Cu1.96Te (below the 350 °C phase transition, from ln(sigma T), for Cu) | experimental | activation energy of ionic conduction 0.4 eV
Ce0.82Dy0.155Sr0.025O2 (ceramic, total conductivity, oxygen-deficient O2-delta, sintered at 1250 C, for O) | experimental | activation energy of ionic conduction 0.75 eV
Li3.834Sn0.834As0.166S4 (for Li) | experimental | activation energy of ionic conduction 0.21 eV
MgO (doped with 4.5% SiO2 and 0.4% Al2O3, total conductivity, predominantly ionic, 1473 to 1973 K) | experimental | activation energy of ionic conduction 3.3 eV
Li0.34La0.51TiO2.94 (for Li) | experimental | activation energy of ionic conduction 0.4 eV
Th0.93Ca0.07O1.93 (for O) | experimental | activation energy of ionic conduction 1.2 eV
NaCl (intrinsic) | experimental | activation energy of ionic conduction 1.9 eV
NaNO2 (ferroelectric phase, Y-cut, approximate value, along b) | experimental | activation energy of ionic conduction 1 eV
NaCl (intrinsic) | experimental | activation energy of ionic conduction 1.86 eV
KAg4I5 (polycrystal, for Ag) | experimental | activation energy of ionic conduction 0.13 eV
AgBr (for Ag, 523 to 692 K) | experimental | activation energy of ionic conduction 0.95 eV
Li3PS4 (amorphous, ball-milled glass, for Li) | experimental | activation energy of ionic conduction 0.35 eV
Cu2HgI4 (polycrystal, β, sintered pellets, from σT plot, for Cu, 300 to 344 K) | experimental | activation energy of ionic conduction 0.28 eV
SiO2 (amorphous, fused quartz, atmospheric pressure) | experimental | activation energy of ionic conduction 0.88 eV
NaAl11O17 (β-alumina, for Na) | experimental | activation energy of ionic conduction 0.17 eV
La0.9Sr0.1Ga0.8Ni0.2O3 (high oxygen partial pressure (air), for O) | experimental | activation energy of ionic conduction 1 eV
NaBrO3 (455 to 571 K) | experimental | activation energy of ionic conduction 1.1 eV
NH4H2PO4 (CrO4 doped, for H) | experimental | activation energy of ionic conduction 0.59 eV
NaCl (one of two parallel contributions, 793 to 1013 K) | experimental | activation energy of ionic conduction 1.86 eV
Li10SiP2S12 (for Li) | experimental | activation energy of ionic conduction 0.3 eV
Al2O3 (R-3c, α, extrinsic, Ti-doped, for Al) | experimental | activation energy of ionic conduction 3.77 eV
(Li2S)9(P2S5)3(Ni3S2)1 (orthorhombic, for Li) | experimental | activation energy of ionic conduction 0.297 eV
LiFePO4 (nominally pure, for Li, along a) | experimental | activation energy of ionic conduction 0.74 eV
LiCB9H10 (high-temperature disordered phase, near 383 K, for Li) | experimental | activation energy of ionic conduction 0.29 eV